Reported measurements

CdS (P63mc, wurtzite, A1, along c) | measured | zone-centre TO phonon 235 cm⁻¹
TlCl | measured | zone-centre TO phonon 63 cm⁻¹